Laboratory data

Task: give the experimental result for LiF (Fm-3m, 300 K).
Answer: linear thermal expansion coefficient 34 10⁻⁶/K

Q: What linear thermal expansion coefficient has been measured for W2C (hexagonal, along c, 285 to 673 K)?
A: 8.1 10⁻⁶/K.